Measured properties

In the laboratory, PrCo4B (4.2 K) shows a saturation moment per atom of 0.85 μB.